Values from experiment

Q: What activation energy of ionic conduction has been measured for NaI (intrinsic)?
A: 118 kJ/mol.